Reported measurements

| compound | bond length [Å], experimental |
|---|---|
| ErS (Fm-3m, NaCl type (B1), for Er-S) | 2.72 |
| SrCrF4 (I-4c2, for Sr-F) | 2.5 |
| Al2O3 (R-3c, α, for Al-O) | 1.8478 |
| MnSO4 (Cmcm, α, shorter of two S-O distances, for S-O) | 1.45 |
| TiF3 (for Ti-F) | 1.97 |
| AgI (F-43m, zinc blende, for Ag-I, 298 K) | 2.8 |
| IrP3 (Im-3, skutterudite, for Ir-P, 298 K) | 2.35 |
| SrCr2O7 (mean non-bridging Cr-O bond, for Cr-O) | 1.6 |
| PdP2 (PdP2 type, mC12, longer of two P-P bonds, for P-P) | 2.22 |
| W0.64N (P63, film, δ_H^III, for W-N) | 2.14 |
| MgS (Fm-3m, NaCl type (B1), for Mg-S) | 2.596 |
| Cu(NH3)6Br2 (equatorial, for Cu-N) | 2.15 |